Reported measurements

- SbOF (L-SbOF): unit cell (measured) a = 8.873 Å, b = 4.099 Å, c = 5.403 Å
- CuS (P63/mmc, covellite): unit cell (measured) a = 3.802 Å, c = 16.43 Å
- Fe3Ge (Pm-3m, cubic L1_2 (ε1)): unit cell (measured) a = 3.66 Å
- Ca3SiO5 (T1 (triclinic), pseudo-hexagonal subcell of triclinic superstructure, alpha 89.85, beta 90.41, gamma 118.90 deg): unit cell (measured) a = 7.15 Å, b = 7.11 Å, c = 25.14 Å
- Ru (hP2, 298 K): unit cell (measured) a = 2.705 Å, c = 4.281 Å
- Cu6As (P63/mmc, algodonite): unit cell (measured) a = 2.6 Å, c = 4.228 Å
- Yb6TiO11 (triclinic): unit cell (measured) a = 36 Å, b = 5.131 Å, c = 5.123 Å
- RbCdI3(H2O): unit cell (measured) a = 10.911 Å, b = 10.03 Å, c = 8.778 Å
- Ag2MnSnSe4 (cubic): unit cell (measured) a = 5.49 Å
- MnN (θ, tetragonally distorted rocksalt, 298 K): unit cell (measured) a = 4.256 Å, c = 4.189 Å
- Cs2PbCl6 (J1_1 (K2PtCl6 type)): unit cell (measured) a = 10.42 Å
- TlBa2Ca2Cu3O9 (Tl-1223, self-flux grown, nominal oxygen content): unit cell (measured) c = 15.92 Å